Band gap
- AuPb3: 0 eV
- Pb2Ge(SeO3)4: 4.1 eV